Laboratory data

Task: give the experimental result for SrTiO3 (Pm-3m, at 589 nm, cubic perovskite).
Answer: refractive index 2.41

Task: give the experimental result for KFe(SO4)2(H2O)4 (P21/c, at 589 nm, goldichite, middle principal value).
Answer: refractive index 1.602

Q: What refractive index has been measured for Zn4Si2O7(OH)2(H2O) (at 589 nm, calamine (hemimorphite), least principal value)?
A: 1.614.

Q: What refractive index has been measured for TiO2 (at 193 nm, 298 K)?
A: 1.5.

Q: What refractive index has been measured for As2O3 (Fd-3m, at 589 nm, arsenolite)?
A: 1.755.

Task: give the experimental result for KBr (at 2000 nm).
Answer: refractive index 1.53

Q: What refractive index has been measured for Pd (at 300 nm)?
A: 1.5.

Q: What refractive index has been measured for CdS (at 589 nm, hawleyite)?
A: 2.5.

Q: What refractive index has been measured for LiB3O5 (at 532 nm, greatest principal value, 293 K)?
A: 1.621.

Task: give the experimental result for BaF2 (at 767.8 nm, 288 K).
Answer: refractive index 1.4705

Q: What refractive index has been measured for Fe2SiO4 (Pnma, at 589 nm, fayalite, least principal value)?
A: 1.824.

Task: give the experimental result for (SbO)2WO4 (P21212, at 589 nm, tungstibite, middle principal value).
Answer: refractive index 2.4

Q: What refractive index has been measured for Te (along c)?
A: 6.2.

Task: give the experimental result for AlO(OH) (at 589 nm, middle principal value).
Answer: refractive index 1.722

Task: give the experimental result for HIO3 (at 600 nm, α, greatest principal value).
Answer: refractive index 1.9922

Task: give the experimental result for SiO2 (at 589 nm, hydrothermal quartz (keatite), mean index).
Answer: refractive index 1.519